- PrAlO3 (ceramic, at microwave frequency): static permittivity (measured) 23
- PbS (298 K): static permittivity (measured) 150
- PbTiO3 (along c): static permittivity (measured) 120
- NH4H2PO4 (along c): static permittivity (measured) 14
- Pb3NiNb2O9 (cubic, small-signal, approximate, 298 K): static permittivity (measured) 1600
- RbH2AsO4 (constant stress, along c): static permittivity (measured) 27
- InP (F-43m, zincblende, low frequency): static permittivity (measured) 12.4
- KH2PO4 (clamped, in the basal plane): static permittivity (measured) 42.5
- Ca4.88Co0.12Ta2TiO12 (ceramic, at microwave frequency (about 4 GHz)): static permittivity (measured) 36
- La0.4Ba0.6Ti0.6Y0.4O3 (ceramic, at microwave frequency): static permittivity (measured) 57
- ZnO (P63mc, wurtzite, averaged): static permittivity (measured) 8.5
- CaTiO3 (ceramic, perovskite, at 1.5 MHz, 294 K): static permittivity (measured) 140
- PbTe (cubic, 300 K): static permittivity (measured) 360
- Cr2O3: static permittivity (measured) 11.9
- Bi2ZnB2O7 (eps22 component, constant stress, along b, 298 K): static permittivity (measured) 18.5
- SiO2 (amorphous, fused silica, fiber, at 10 GHz): static permittivity (measured) 3.8
- Ba0.5Sr0.5TiO3 (film, at 1 MHz, zero bias, W-doped): static permittivity (measured) 706
- Ba0.92Ca0.08TiO3 (ceramic, poled ceramic, along poling direction, 298 K): static permittivity (measured) 1200
- Pb0.4Ca0.6Mg0.3Nb0.6Sn0.1O3 (ceramic, tetragonal perovskite, microwave frequency, sintered at 1280 C): static permittivity (measured) 52
- TbTi0.5W0.5O4 (ceramic, scheelite, microwave frequency): static permittivity (measured) 19
- GaAs (constant stress (unclamped)): static permittivity (measured) 12.5
- AlN (ceramic, at 1 MHz, approximate): static permittivity (measured) 8
- SnO2 (along c): static permittivity (measured) 9.6
- CdSe (low frequency): static permittivity (measured) 9.7
- Bi2Se3 (from oscillator fit, free-carrier term separated, in the basal plane, 298 K): static permittivity (measured) 96
- MgWO4 (P2/c, ceramic, wolframite, at microwave frequency): static permittivity (measured) 13.5
- PbNb2O6 (ceramic, polarized ceramic, free (unclamped), along polarization, 298 K): static permittivity (measured) 225
- TeO2 (paratellurite, neither constant stress nor constant strain, along c): static permittivity (measured) 24.9
- Ba4LiSbTa2O12 (polycrystal, 8H, 298 K): static permittivity (measured) 25
- PbZr0.53Ti0.47O3 (film, perovskite, 0.5 um sol-gel film annealed at 700 C, 298 K): static permittivity (measured) 530
- CoNb2O6 (ceramic, at 6.7 GHz): static permittivity (measured) 22
- LiF (300 K): static permittivity (measured) 9.032